Measured properties

Researchers measured ZnS and found that its temperature slope of the gap is -0.5 meV/K.
Researchers measured Mg2Si and found that its temperature slope of the gap is -0.6 meV/K.
Researchers measured Si (approximate, 298 K) and found that its temperature slope of the gap is -0.23 meV/K.
When EuSe (optical absorption threshold) is measured, the temperature slope of the gap is -0.32 meV/K.
Researchers measured Ge (300 K) and found that its temperature slope of the gap is -0.37 meV/K.
Researchers measured GaN (P63mc, wurtzite, direct gap) and found that its temperature slope of the gap is -0.48 meV/K.
When ZnSe (direct gap) is measured, the temperature slope of the gap is -0.48 meV/K.
When Ge (linear region near 300 K) is measured, the temperature slope of the gap is -0.39 meV/K.
Researchers measured BiOCl (90 to 600 K) and found that its temperature slope of the gap is -0.63 meV/K.
When GaSb (direct) is measured, the temperature slope of the gap is -0.37 meV/K.